Values from experiment

In the laboratory, BaTiO3 (hexagonal) shows a ferroelectric Curie temperature of 70 K.

In the laboratory, SnTe (1.4e+20 carriers per cm³, p-type, from soft-mode frequency, cubic to rhombohedral) shows a ferroelectric Curie temperature of 100 K.

According to lab measurements, Pb2FeTaO6 (perovskite, relaxor) has a ferroelectric Curie temperature of 233 K.

In the laboratory, Sb0.9As0.1SI shows a ferroelectric Curie temperature of 273 K.

In the laboratory, PbZr0.95Ti0.05O3 (ceramic) shows a ferroelectric Curie temperature of 503 K.

In the laboratory, Li2Ge7O15 (Cr3+-doped crystal) shows a ferroelectric Curie temperature of 283.5 K.

According to lab measurements, (NH4)2FeCl5(H2O) has a ferroelectric Curie temperature of 6.9 K.

According to lab measurements, BaTiO3 has a ferroelectric Curie temperature of 408 K.

According to lab measurements, (NH4)2SO4 has a ferroelectric Curie temperature of 223 K.

According to lab measurements, K0.95Li0.05Ta0.31Nb0.69O3 (dielectric peak) has a ferroelectric Curie temperature of 500 K.

According to lab measurements, Pb10Fe5Nb5O30 (R3m) has a ferroelectric Curie temperature of 388 K.

According to lab measurements, BaTiO3 (perovskite, cubic Pm-3m to tetragonal P4mm transition) has a ferroelectric Curie temperature of 393 K.

According to lab measurements, PbZr0.95Ti0.05O3 has a ferroelectric Curie temperature of 493 K.

In the laboratory, BaTi2O5 (polycrystal) shows a ferroelectric Curie temperature of 750 K.

According to lab measurements, HBr (Cmc21, IV) has a ferroelectric Curie temperature of 89.75 K.

According to lab measurements, Bi0.7Ba0.3Fe0.686Sc0.014Ti0.3O3 (ceramic) has a ferroelectric Curie temperature of 778 K.